Reported measurements

As measured, CdTe (p-type, Br2-methanol-etched surface, with Ag) is found to have a Schottky barrier for holes of 0.73 eV. As measured, GaN (p-GaN, (NH4)2S treated, Au-capped Pt, effective barrier, ideality factor about 2, with Pt) is found to have a Schottky barrier for holes of 0.47 eV.